- CoNi2S4 (Fd-3m, spinel, 298 K): resistivity (measured) 400 μΩ cm
- Fe (commercial purity): resistivity (measured) 9.7 μΩ cm
- LaB6 (printed as conductivity, 300 K): resistivity (measured) 8.6 μΩ cm
- Cd (electrodeposit, 273 K): resistivity (measured) 6.8 μΩ cm
- TiSe2 (P-3m1, 1e+20 carriers per cm³, C6 (CdI2 type), p-type, semimetal, along c, 298 K): resistivity (measured) 3000 μΩ cm
- Ce3S4 (298 K): resistivity (measured) 500 μΩ cm
- Fe (813 K): resistivity (measured) 64 μΩ cm
- Mg (along a, 293 K): resistivity (measured) 4.5 μΩ cm
- Mo0.945W0.055 (probably heavily worked wire, 293 K): resistivity (measured) 6.7 μΩ cm
- C (polycrystal, graphite, conductivity, pyrolytic graphite with aligned c axes, in the basal plane, 77.5 K): resistivity (measured) 26 μΩ cm
- Ce (fcc, 293 K): resistivity (measured) 75 μΩ cm
- Fe0.361Ni0.639 (303 K): resistivity (measured) 26 μΩ cm
- As (ideal, residual resistivity subtracted, 80 K): resistivity (measured) 4.5 μΩ cm
- Rh (1000 K): resistivity (measured) 21 μΩ cm
- Cu (soft, English standard copper, 288 K): resistivity (measured) 1.7 μΩ cm
- Nb55Ir45 (amorphous): resistivity (measured) 161 μΩ cm
- TiB2 (along c, 77 K): resistivity (measured) 1.2 μΩ cm
- Mo2C (orthorhombic): resistivity (measured) 57 μΩ cm
- Cu (vacuum-melted, oxygen-free, 298 K): resistivity (measured) 1.7 μΩ cm
- Cd (residual resistivity subtracted, 200 K): resistivity (measured) 4.9 μΩ cm
- Cd (293 K): resistivity (measured) 7.5 μΩ cm
- Sn (tetragonal, 273 K): resistivity (measured) 10 μΩ cm
- WSi2 (film, formed by reacting metal on polysilicon): resistivity (measured) 70 μΩ cm
- Pb2Ir2O7 (Fd-3m, pyrochlore, nominal, oxygen content 7-x, 300 K): resistivity (measured) 200 μΩ cm
- Au0.153Pd0.847 (polycrystal, 350 K): resistivity (measured) 22 μΩ cm
- Cu (residual resistivity subtracted, 200 K): resistivity (measured) 1.1 μΩ cm
- Ir (ideal, residual resistivity subtracted, 295 K): resistivity (measured) 5.1 μΩ cm
- Pb (293 K): resistivity (measured) 21 μΩ cm
- Ir (273 K): resistivity (measured) 5.2 μΩ cm
- Ni (1073 K): resistivity (measured) 40 μΩ cm
- PuPd3 (Pm-3m, AuCu3 type, 300 K): resistivity (measured) 125 μΩ cm
- Ag (monofilament wire, 99% Ag): resistivity (measured) 1.6 μΩ cm